As measured, ZrO2 (ceramic) is found to have a breakdown field of 0.098 MV/cm. RbBr (d.c., 298 K) was studied experimentally, and its breakdown field equals 0.58 MV/cm. As measured, PbTiO3 (film) is found to have a breakdown field of 2.3 MV/cm. Al2O3 (ceramic, nominal 99.5% Al2O3, 0.25 mm thick specimen, 298 K) was studied experimentally, and its breakdown field equals 0.331 MV/cm.